- LaB6 (approximate value): work function (lab-measured) 2.6 eV
- Ta (Im-3m, bcc (A2)): work function (lab-measured) 4.3 eV
- W (thermionic cathode): work function (lab-measured) 4.5 eV
- SrO (effective work function at T, 1050 K): work function (lab-measured) 2.1 eV
- Mo (Richardson constant A = 60 A/cm2/K2): work function (lab-measured) 4.4 eV
- Sr: work function (lab-measured) 2.2 eV
- Cr (film, transistor contact metal): work function (lab-measured) 4.7 eV
- CaO: work function (lab-measured) 1.9 eV
- W (polycrystal, foil): work function (lab-measured) 4.5 eV
- Mo ((100) face, bcc): work function (lab-measured) 4.8 eV
- W ((112) face): work function (lab-measured) 4.7 eV
- Al (metal electrode of tunnel diode): work function (lab-measured) 4 eV